Reported measurements

formula, source, Curie-Weiss temperature [K]
Yb2S3, lab-measured, -65
Mn3O4 (spinel), lab-measured, -564